In the laboratory, GaP (acceptor, Ga site, for Mg) shows a defect level above the valence band of 59.9 meV.

In the laboratory, GaP (acceptor on Ga site, low concentration, for Cd) shows a defect level above the valence band of 102 meV.

According to lab measurements, GaAs (F-43m, zincblende, acceptor, for Sn) has a defect level above the valence band of 167 meV.

According to lab measurements, GaN (acceptor, approximate, for Mg) has a defect level above the valence band of 208 meV.